Laboratory data

composition, source, thermal conductivity [W/(cm K)]
"C (graphite, pyrolytic graphite, in the basal plane, 298.2 K)", measured, 19.6
LiF (81 K), measured, 1.05
"Si (amorphous, 1000 K)", measured, 0.01
Al2O3 (673 K), measured, 0.128
"Pt (at least 99.9% pure, 800 K)", measured, 0.729
"SiC (P63mc, 6H, N-doped, 1e19 cm-3, in the basal plane, 300 K)", measured, 3.6
Cu (80 K), measured, 5.7
"SnO2 (rutile, in the basal plane)", measured, 0.55
"C (Fd-3m, diamond, type IIb, 100 K)", measured, 54.2
"Y3Al5O12 (Nd-doped, 4.2e19 cm-3, 187 K)", measured, 0.181
"MgAl2O4 (ceramic, 373 K)", measured, 0.15
"Pt (high-purity specimen, 300 K)", measured, 0.716
"ZrC (ceramic, hot-pressed, 6.18 g/cm3, 11.0 wt% C, 2338.2 K)", measured, 0.439
Ti (hexagonal), measured, 0.207
"Al (polycrystal, EC-0 conductor grade, annealed)", measured, 2.34
Ta (1000 K), measured, 0.602
"Nb (purity at least 99.9%, 8 K)", measured, 1.86
Ag (194 K), measured, 4.2
"NbC (Fm-3m, fcc B1, 298 K)", measured, 0.14
SiC (298 K), measured, 3.6
"SiC (P63mc, 6H, 300 K)", measured, 3.6
"W (99.99+% pure, recommended value, 100 K)", measured, 2.35
"C (Fd-3m, polycrystal, diamond, CVD plate, in-plane, isotopically enriched, 0.055% 13C, 298 K)", measured, 21.8
"C (P63/mmc, graphite, in the basal plane)", measured, 15
"ZnTe (lattice part, 300 K)", measured, 0.18
BaTi2O5 (394.3 K), measured, 0.0304
"In (tetragonal, 300 K)", measured, 0.82
"CoSb3 (skutterudite, n-type, undoped, 298 K)", measured, 0.052
"C (Fd-3m, diamond, natural, type I (nitrogen-containing), 293 K)", measured, 9
Yb (298 K), measured, 0.39
Pd, measured, 0.73
"Co (polycrystal, 373.2 K)", measured, 0.89